Values from experiment

Measurements on KH2PO4 yield an elastic constant C66 of 6.4 GPa.
Measurements on U (α, adiabatic, 298 K) yield an elastic constant C66 of 74.3 GPa.
By experiment, one obtains for ZnO (P63mc, wurtzite) an elastic constant C66 of 44.3 GPa.
By experiment, one obtains for NH4H2PO4 (tetragonal) an elastic constant C66 of 6.14 GPa.